Values from experiment

By experiment, one obtains for KAlSi3O8 (monoclinic, monoclinic, unique axis along z) an elastic constant C11 of 66 GPa.

By experiment, one obtains for AgI (β, constant electric field, 298 K) an elastic constant C11 of 29.3 GPa.

By experiment, one obtains for InSb (F-43m, ZnS type, adiabatic) an elastic constant C11 of 67.2 GPa.

By experiment, one obtains for NaCl an elastic constant C11 of 48.5 GPa.

By experiment, one obtains for KBr (cubic, 298 K) an elastic constant C11 of 34.68 GPa.

Measurements on V (adiabatic, 300 K) yield an elastic constant C11 of 230.98 GPa.

By experiment, one obtains for Al2O3 (corundum, 293 K) an elastic constant C11 of 497 GPa.

Measurements on GaSb (298 K) yield an elastic constant C11 of 88.39 GPa.

By experiment, one obtains for Ti0.7719Nb0.2083Sn0.0198 (Im-3m, β (bcc), composition converted from wt%) an elastic constant C11 of 126.8 GPa.

By experiment, one obtains for Ag an elastic constant C11 of 122.2 GPa.

By experiment, one obtains for C (fcc-based) an elastic constant C11 of 1076 GPa.

Measurements on SnTe (cubic, 300 K) yield an elastic constant C11 of 104.3 GPa.

By experiment, one obtains for Ta an elastic constant C11 of 266 GPa.

Measurements on SiO2 (quartz, from sound velocity, X-cut) yield an elastic constant C11 of 87 GPa.

Measurements on Ni (adiabatic, 298 K) yield an elastic constant C11 of 251 GPa.

Measurements on Al4SiO8 (mullite, 298 K) yield an elastic constant C11 of 291.3 GPa.

Measurements on NaF yield an elastic constant C11 of 94.5 GPa.

By experiment, one obtains for BaMgF4 (293 K) an elastic constant C11 of 104 GPa.

Measurements on NaCl yield an elastic constant C11 of 46.8 GPa.

Measurements on MgSiO3 (enstatite, orthorhombic pyroxene, 298 K) yield an elastic constant C11 of 225 GPa.

By experiment, one obtains for RbBr (Fm-3m, NaCl type, adiabatic, 298 K) an elastic constant C11 of 31.63 GPa.

Measurements on GdAlO3 (orthorhombic perovskite, orthorhombic axes, Pbnm setting) yield an elastic constant C11 of 391 GPa.

Measurements on SiO2 (quartz) yield an elastic constant C11 of 86 GPa.

Measurements on LiF (Fm-3m, NaCl type, 298 K) yield an elastic constant C11 of 114.2 GPa.